Cu2Ga4Te7
Band gap: 1.04 eV

CGSe (CuGaSe2)
Band gap: 1.68 eV